NbPRh
Band gap: 0 eV

LuRh5
Band gap: 0 eV

AsRh
Band gap: 0 eV

Rh3Y7
Band gap: 0 eV